Laboratory data

CrPO4 (α) by measurement -> unit cell a = 10.403 Å, b = 12.898 Å, c = 6.299 Å
Fe2GeSe4 (polycrystal, orthorhombic) by measurement -> unit cell a = 13.069 Å, b = 7.559 Å, c = 6.204 Å
Ba0.99Sr0.01TiO3 (ceramic, tetragonal) by measurement -> unit cell a = 3.989 Å, c = 4.017 Å
MnTe0.49Se0.51 (Fm-3m, NaCl type) by measurement -> unit cell a = 5.671 Å
MgP4O11 (monoclinic P21/c polymorph) by measurement -> unit cell a = 5.343 Å, b = 22.228 Å, c = 7.451 Å
Th0.03Nb0.12W0.88O3 (Pm-3m, cubic, Nb-poor limit of cubic phase) by measurement -> unit cell a = 3.79 Å
Ca2Al2SiO7 (gehlenite, melilite type) by measurement -> unit cell a = 7.69 Å, c = 5.067 Å
Mg2SnS4 (orthorhombic) by measurement -> unit cell a = 12.967 Å